Measured properties

Q: What Schottky barrier for holes has been measured for AlSb ((110) face, p-type, atomically clean surface, with Au, 300 K)?
A: 0.53 eV.

Q: What Schottky barrier for holes has been measured for Si ((100) face, p-type, with Au, 77 K)?
A: 0.35 eV.

Q: What Schottky barrier for holes has been measured for InP ((100) face, p-type, chemically etched surface, with Co, 300 K)?
A: 0.81 eV.

Q: What Schottky barrier for holes has been measured for GaAs ((100) face, p-type, with Pd)?
A: 0.5 eV.

Q: What Schottky barrier for holes has been measured for Si ((111) face, type-B interface, laterally homogeneous, with NiSi2)?
A: 0.32 eV.

Q: What Schottky barrier for holes has been measured for C (Fd-3m, diamond, with Au, 298 K)?
A: 1.35 eV.

Task: give the experimental result for GaAs ((110) face, p-type, atomically clean surface, with Al, 77 K).
Answer: Schottky barrier for holes 0.61 eV

Q: What Schottky barrier for holes has been measured for SiC (P63mc, (0001) face, 4H, p-type, ideality 1.07, with Ti)?
A: 1.94 eV.

Task: give the experimental result for InP (vacuum cleaved, with Au, 77 K).
Answer: Schottky barrier for holes 0.78 eV

Task: give the experimental result for Si (p-type, (111) and (100) substrates, with Pd2Si).
Answer: Schottky barrier for holes 0.35 eV

Q: What Schottky barrier for holes has been measured for Si (low-doped p-type, with CoSi2)?
A: 0.48 eV.

Task: give the experimental result for Si (p-type, with Pd).
Answer: Schottky barrier for holes 0.488 eV

Task: give the experimental result for Si (p-type, with PtSi).
Answer: Schottky barrier for holes 0.25 eV

Q: What Schottky barrier for holes has been measured for SiC (P63mc, 1.2e+16 carriers per cm³, 4H, p-type, with Au, 300 K)?
A: 1.35 eV.

Q: What Schottky barrier for holes has been measured for GaAs (p-type, with Mg)?
A: 0.55 eV.

Task: give the experimental result for Si ((111) face, p-type, cleaved surface, with Al).
Answer: Schottky barrier for holes 0.47 eV

Q: What Schottky barrier for holes has been measured for Si ((100) face, epitaxial, uniform 8-fold interface, with NiSi2)?
A: 0.73 eV.

Q: What Schottky barrier for holes has been measured for BN (cubic, p-type, with Au)?
A: 3.1 eV.

Q: What Schottky barrier for holes has been measured for AlSb (vacuum-cleaved surface, with Au, 298 K)?
A: 0.53 eV.

Task: give the experimental result for Si (p-type Si, polycrystalline metal, with GdSi2).
Answer: Schottky barrier for holes 0.71 eV

Task: give the experimental result for GaP (excess group-V element expected at interface, with Au).
Answer: Schottky barrier for holes 0.96 eV

Q: What Schottky barrier for holes has been measured for CuInSe2 (effective barrier height, with In)?
A: 0.62 eV.

Q: What Schottky barrier for holes has been measured for SiC (P63mc, 6H, p-type, with Ti)?
A: 0.51 eV.

Q: What Schottky barrier for holes has been measured for SiC (P63mc, (0001) face, 4H, annealed at 300 C, ideality factor 1.29, with Au)?
A: 1.31 eV.

Q: What Schottky barrier for holes has been measured for GaAs (p-type, with Cr)?
A: 0.56 eV.

Task: give the experimental result for InP ((111) face, p-type, chemically etched surface, with Ag, 300 K).
Answer: Schottky barrier for holes 0.74 eV

Task: give the experimental result for Si (p-type, with Cu).
Answer: Schottky barrier for holes 0.46 eV

Q: What Schottky barrier for holes has been measured for Cu2O (approximate onset, with Cu)?
A: 0.8 eV.

Task: give the experimental result for Si (p-type, with Pd2Si).
Answer: Schottky barrier for holes 0.35 eV